Reported measurements

- Si (neutral pair donor, 0/+, 1s(A1+) ground state, for S-S pair): defect level below the conduction band (measured) 188 meV
- SiC (P63mc, 6H, donor, hexagonal carbon site, for N): defect level below the conduction band (measured) 81 meV
- SiC (R3m, 15R, donor, donor density 3e16 cm-3, for N, 60 to 1000 K): defect level below the conduction band (measured) 52 meV
- ZnO (donor, bond-centred H, for H): defect level below the conduction band (measured) 53 meV
- GaAs (donor, for Ge): defect level below the conduction band (measured) 6 meV
- GaP (donor, P site, for Se): defect level below the conduction band (measured) 103 meV
- TiO2 (P42/mnm, rutile, donor, doubly ionised vacancy, from thermal activation energy, for O vacancy): defect level below the conduction band (measured) 515 meV
- Ge (shallow single donor, quenched from 400 C, for O-H complex, 4 K): defect level below the conduction band (measured) 12 meV
- GaAs (donor level of pair, electron-irradiated and annealed Te-compensated p-type, for Te_As-V_Ga pair): defect level below the conduction band (measured) 3 meV
- Si (double donor, 0/+, for thermal donor G): defect level below the conduction band (measured) 56 meV
- GaN (P63mc, film, wurtzite, deep donor, heavily Mg-doped, for Mg-N vacancy complex): defect level below the conduction band (measured) 430 meV
- Si (donor ionisation energy, for As): defect level below the conduction band (measured) 54 meV
- SiC (6H, donor, for N): defect level below the conduction band (measured) 100 meV
- Si (donor, Nd 9.5e15 cm-3, for P): defect level below the conduction band (measured) 46 meV
- C (diamond, donor, approximate, for P): defect level below the conduction band (measured) 600 meV
- GaP (donor, P site, for O): defect level below the conduction band (measured) 897 meV